formula, source, bond length [Å]
"Zr3Sn (Pm-3n, A15, for Zr-Zr)", experimental, 2.82
"Nb2O5 (C2/m, N, shortest Nb-O distance, Nb(5)-O(19), for Nb-O, 298 K)", experimental, 1.73
"Y (to 6 neighbours in adjacent layers, for Y-Y, 298 K)", experimental, 3.557
"CdTh(PO4)2 (brabantite, mean first-shell Th-O distance, for Th-O)", experimental, 2.48
"SmTaO4 (C2/c, shortest of three distances, for Sm-O)", experimental, 2.338
"TiTe2 (P-3m1, CdI2 type, for Ti-Te)", experimental, 2.77
Rb (for Rb-Rb), experimental, 4.86
"PbPtF6 (R-3m, powder, BaGeF6 type, for Pt-F)", experimental, 1.9
"SO3 (α (ice-like), terminal oxygen, for S-O)", experimental, 1.4
"SrIrO3 (C2/c, powder, 6H, Ir2-Ir2 across shared octahedral face, for Ir-Ir)", experimental, 2.77
"Cs2Ti3Nb12Cl27O8 (mean, apical Cl bridging two clusters, for Nb-Cl)", experimental, 2.626
"V3Pt (Pm-3n, A15, for V-V)", experimental, 2.41
"YOF (CaF2 type, for Y-(O,F))", experimental, 2.322
"Ga4GeO8 (C2/m, α, mean in GaO4 tetrahedron, for Ga-O)", experimental, 1.83
"ZrCl4 (bridging Cl, average, for Zr-Cl)", experimental, 2.58
"SnO2 (rutile type, four of the six M-X bonds, for Sn-O)", experimental, 2.058